The band gap of CeRu4P12 (0.08 eV) is narrower than that of NiPS3 (1.6 eV).